Task: give the experimental result for Ba8Ga16Ge30 (298 K).
Answer: density 5.8 g/cm³

Task: give the experimental result for UO2 (Fm-3m, fluorite, theoretical full density).
Answer: density 10.97 g/cm³

Task: give the experimental result for BeO (hexagonal).
Answer: density 3.02 g/cm³

Q: What density has been measured for Al2O3 (ceramic, 99.9% purity, 293 K)?
A: 3.96 g/cm³.

Q: What density has been measured for Mg3Si2O5(OH)4 (chrysotile)?
A: 2.6 g/cm³.

Task: give the experimental result for Mn (near STP).
Answer: density 7.3 g/cm³

Task: give the experimental result for Os (hexagonal, 293 K).
Answer: density 22.587 g/cm³

Q: What density has been measured for Ca3Fe2(OH)8.64(SiO4)0.84 (Ia-3d, hydroandradite, X-ray density)?
A: 3.03 g/cm³.

Task: give the experimental result for SiO2 (α-tridymite (high-temperature, hexagonal), 436 K).
Answer: density 2.228 g/cm³

Q: What density has been measured for Cr23C6 (Fm-3m, Cr23C6 type)?
A: 6.98 g/cm³.

Task: give the experimental result for Fe2(SO4)3(H2O)9 (coquimbite, calculated from measured unit cell).
Answer: density 2.137 g/cm³

Q: What density has been measured for PdSb (P63/mmc, sudburyite, calculated from X-ray cell)?
A: 9.41 g/cm³.